Reported measurements

By experiment, one obtains for GaAs (acceptor, for Ni, 200 to 300 K) a defect level above the valence band of 0.21 eV.

Measurements on GaAs (deep acceptor, for Fe) yield a defect level above the valence band of 0.52 eV.